Experimental results

composition	density (measured) [g/cm³]
(NH4)2SO4 (mascagnite, specific gravity of mineral)	1.8
V5Si3 (I4/mcm, tetragonal, W5Si3 type, high-temperature phase)	5.3
Fe3Al2Si3O12 (Ia-3d, almandine)	4.3
Mn (δ, 1413 K)	6.2
CaZn2(PO4)2(H2O)2 (scholzite, calculated from X-ray cell)	3.1
KNO2 (monoclinic, 298 K)	1.9
C (Fd-3m, diamond, from specific gravity)	3.5
Cu4Si	7.5
Ba8SiFeUS14 (monoclinic, calculated from X-ray cell, 100 K)	4.5
NiCl2 (hexagonal, 298 K)	3.5
ZnO (P63mc, zincite)	5.7
MgO	3.5
NpF4 (298 K)	6.9
Na2B4O7(H2O)10 (borax, specific gravity of mineral)	1.7
Ca4B4(BO4)(SiO4)3(OH)3(H2O) (P21/c, bakerite)	2.9
TiS2	3.3
Yb (high-temperature form, above 789 C)	6.5
Rb (bc cubic, 293 K)	1.5
Sb2O3 (one of two listed values)	5.8
HgS (P3221, cinnabar, X-ray density)	8.2
PbSO4 (anglesite)	6.4
Al(UO2)2(VO4)2(OH)(H2O)11 (C2/c, vanuralite, from X-ray cell)	3.2
Ca(UO2)2Si6O15(H2O)5 (haiweeite)	3.4
SrAlF4(OH)(H2O) (C2/c, acuminite, measured specific gravity)	3.3
Pd0.885Ru0.115	12
Mg3Al2Si3O12 (Ia-3d, pyrope, garnet, 298 K)	3.6
N2 (solid)	1
PaO2 (fcc)	10